Values from experiment

BaVS3 (P63/mmc, hexagonal, for V-S) by measurement -> bond length 2.39 Å
(XeF)(AsF6) (shorter of two unequal bonds, for Xe-F) by measurement -> bond length 1.873 Å
MoB (I41/amd, low-temperature MoB type (tI16), for Mo-Mo) by measurement -> bond length 2.86 Å
UO2F2 (R-3m, for U-F) by measurement -> bond length 2.43 Å
PuO2 (mean metal-oxygen distance in coordination shell, for Pu-O) by measurement -> bond length 2.336 Å
Y (P63/mmc, A3 (hcp), shorter of two near-neighbour distances, for Y-Y, 298 K) by measurement -> bond length 3.551 Å
OsP2 (Pnnm, marcasite/loellingite type, two of the six cation-anion bonds, for Os-P, 298 K) by measurement -> bond length 2.35 Å
NiCl2(H2O)6 (for Ni-Cl) by measurement -> bond length 2.38 Å
Mg0.344Fe0.128Mn1.3Zn0.228SiO4 (Pnma, olivine, mean Si-O distance, for Si-O, 297 K) by measurement -> bond length 1.632 Å
NaHSeO4 (O acting as H-bond acceptor, for Se-O) by measurement -> bond length 1.627 Å
Zr(IO3)4 (P4/n, tetragonal, shorter of two sets, for Zr-O) by measurement -> bond length 2.197 Å
S3N2Cl2 (P21, N2-S3 bond in ring cation, for S-N) by measurement -> bond length 1.615 Å
Pd (fcc, for Pd-Pd) by measurement -> bond length 2.77 Å
CuAl2 (tI12, for Cu-Cu) by measurement -> bond length 2.44 Å
PrOHSO4 (P21/c, shortest of four, for S-O) by measurement -> bond length 1.455 Å
Hg (rhombohedral, for Hg-Hg) by measurement -> bond length 2.999 Å